Measured properties

[lab-measured] InAs (long-wavelength electronic limit n_inf, extrapolated): refractive index = 3.44
[lab-measured] Si3N4 (amorphous, film, high-temperature CVD): refractive index = 2
[lab-measured] AlF3 (infrared): refractive index = 1.31
[lab-measured] CdS (long-wavelength limit, along c): refractive index = 2.3
[lab-measured] Na2MgSiO4 (at 589 nm, isometric): refractive index = 1.523
[lab-measured] BaTiO3 (at 550 nm, tetragonal 4mm, in the basal plane): refractive index = 2.44
[lab-measured] CuCl (at 589 nm, nantokite): refractive index = 1.973
[lab-measured] SiO2 (at 588.997 nm, quartz, absolute index (relative to vacuum), in the basal plane, 296 K): refractive index = 1.5446